Measured properties

Cu0.8Zn0.2 (α, chemical interdiffusion coefficient, for Zn, 973 to 1183 K) was studied experimentally, and its activation energy of diffusion equals 170.8 kJ/mol.
Ag (for Ni, 1022 to 1223 K) was studied experimentally, and its activation energy of diffusion equals 229.4 kJ/mol.
Zr (for Mo, 1173 to 1473 K) was studied experimentally, and its activation energy of diffusion equals 185.9 kJ/mol.
As measured, Ti (interstitial H, anelastic relaxation peak, 0.15% H, for H, 273 K) is found to have an activation energy of diffusion of 62.8 kJ/mol.
As measured, Cr0.141Fe0.859 (polycrystal, bcc, for Ni) is found to have an activation energy of diffusion of 237.4 kJ/mol.
U (α, for U) was studied experimentally, and its activation energy of diffusion equals 176.6 kJ/mol.
As measured, Fe (α, for N, 226 to 1183 K) is found to have an activation energy of diffusion of 76.83 kJ/mol.
MgO (representative literature value, for Mg) was studied experimentally, and its activation energy of diffusion equals 326 kJ/mol.
As measured, Cu0.698Zn0.302 (polycrystal, for Zn, 973 to 1175 K) is found to have an activation energy of diffusion of 164.5 kJ/mol.
As measured, Fe (α, for P, 932 to 1017 K) is found to have an activation energy of diffusion of 332 kJ/mol.
Ag0.17Au0.83 (198Au tracer, for Au, 985 to 1274 K) was studied experimentally, and its activation energy of diffusion equals 180.2 kJ/mol.
Y3Al5O12 (for O, 1333 to 1823 K) was studied experimentally, and its activation energy of diffusion equals 325 kJ/mol.
Fe (Fm-3m, γ (fcc), for N) was studied experimentally, and its activation energy of diffusion equals 151 kJ/mol.
Co (paramagnetic Q; ferromagnetic Q(1+0.109s^2), for C, 976 to 1673 K) was studied experimentally, and its activation energy of diffusion equals 140 kJ/mol.
As measured, Zn (for Ag, in the basal plane, 544 to 686 K) is found to have an activation energy of diffusion of 115.6 kJ/mol.
As measured, Cu (for O, 830 to 1280 K) is found to have an activation energy of diffusion of 61.2 kJ/mol.
As measured, Fe0.96Zn0.04 (α, chemical diffusion, paramagnetic region, for Zn, 1072 to 1169 K) is found to have an activation energy of diffusion of 247.5 kJ/mol.
As measured, Fe0.945Ni0.055 (γ, for Ni, 1425 to 1673 K) is found to have an activation energy of diffusion of 308 kJ/mol.
As measured, Pd (deuterium; Einstein coefficient in beta-deuteride, extrapolated to zero deuterium content and zero pressure, for D, 208 to 338 K) is found to have an activation energy of diffusion of 25.9 kJ/mol.
Ca (polycrystal, for Fe, 823 to 1073 K) was studied experimentally, and its activation energy of diffusion equals 124.8 kJ/mol.
As measured, Cu2O (for In, 873 to 1053 K) is found to have an activation energy of diffusion of 51.9 kJ/mol.
As measured, Fe (polycrystal, bcc, for Co, 1073 to 1172 K) is found to have an activation energy of diffusion of 234 kJ/mol.
As measured, Au (for Sn, 973 to 1273 K) is found to have an activation energy of diffusion of 143.2 kJ/mol.
As measured, Al0.355Fe0.645 (polycrystal, for Co) is found to have an activation energy of diffusion of 280.5 kJ/mol.